Laboratory data

In the laboratory, H2O (ice, static) shows a Poisson's ratio of 0.35.
In the laboratory, Mg1.8Fe0.2SiO4 (olivine, isotropic aggregate average, 300 K) shows a Poisson's ratio of 0.249.
According to lab measurements, LiYF4 (laser crystal, rare-earth-doped) has a Poisson's ratio of 0.33.
In the laboratory, NaAlSiO4 (nepheline, natural mineral, Vishnevya Mts) shows a Poisson's ratio of 0.24.
In the laboratory, Tb (P63/mmc, hcp) shows a Poisson's ratio of 0.26.
According to lab measurements, Si (maximum, for (111)) has a Poisson's ratio of 0.262.
According to lab measurements, ZnO has a Poisson's ratio of 0.35.
In the laboratory, Pb (298 K) shows a Poisson's ratio of 0.41.